When C (diamond, deep donor, activation energy, for N) is measured, the defect level below the conduction band is 1.7 eV.
When Si (amorphous, film, acceptor-like, 0/- transition, undoped hydrogenated a-Si:H, approximate, for dangling bond) is measured, the defect level below the conduction band is 0.6 eV.
Researchers measured Si (acceptor, doubly negative vacancy V(2-) level, for vacancy) and found that its defect level below the conduction band is 0.11 eV.
Researchers measured C (Fd-3m, diamond, donor, approximate value, for P) and found that its defect level below the conduction band is 0.57 eV.
When Si (minority-carrier trap, p-type Czochralski Si, for oxygen precipitate) is measured, the defect level below the conduction band is 0.43 eV.
Researchers measured Si (acceptor, 0/- transition, for interstitial C-substitutional P pair) and found that its defect level below the conduction band is 0.38 eV.
Researchers measured ZnO (film, donor, for Al) and found that its defect level below the conduction band is 0.08 eV.
When GaP (donor, Ga site, for Sn) is measured, the defect level below the conduction band is 0.065 eV.